Measured properties

formula, source, hyperfine field [kOe]
"Fe4N (face-center site, for Fe, 300 K)", lab-measured, 215
"GdCo3 (cubic site, for Gd, 4.2 K)", lab-measured, 117